compound, source, melting point [°C]
"S6(NH)2 (1,3-diimide isomer)", experimental, 130
(KPO3)6, experimental, 807
I3AlCl4 (congruent), experimental, 45
MgO (periclase), experimental, 2830
TiF3, experimental, 1200
"Sn (β (white), tetragonal)", experimental, 232
"Na2SO4(H2O)10 (mirabilite, liquefies)", experimental, 33
Zn2SiO4, experimental, 1510
H2Te, experimental, -49
SnI2, experimental, 328
"LaCuSe2 (incongruent, peritectic)", experimental, 1240
CaAl2Si2O8 (triclinic anorthite), experimental, 1550
Cu4FeS3, experimental, 1090
SiF4 (at 1760 hPa), experimental, -90
"Ir3Hf (Pm-3m, L1_2)", experimental, 2470
Mo5Si3 (congruent), experimental, 2180
KTcO4, experimental, 540
Na3Be2F7 (incongruent), experimental, 348
LuCl3(H2O)6, experimental, 150
Na2WO4, experimental, 702
"B10.4C (incongruent, to liquid + C-rich phase)", experimental, 2250
H2SO4, experimental, 8.6
"TlTe (incongruent, peritectic, approximate)", experimental, 292
AlNi3 (incongruent), experimental, 1400